Laboratory data

In the laboratory, InP (ZnS structure) shows a zone-centre LO phonon of 351 cm⁻¹.